## Ti (P63/mmc, hcp, 293 K)
Lab-measured results
heat capacity: 25.06 J/(mol K)